Laboratory data

According to lab measurements, WC (ceramic) has a Poisson's ratio of 0.21.
In the laboratory, Cu (polycrystal, fcc) shows a Poisson's ratio of 0.344.
In the laboratory, MgBaF4 (orthorhombic, Hill average of measured single-crystal constants, 293 K) shows a Poisson's ratio of 0.269.
In the laboratory, CsAl(SO4)2(H2O)12 (Hill average of single-crystal constants, 298 K) shows a Poisson's ratio of 0.325.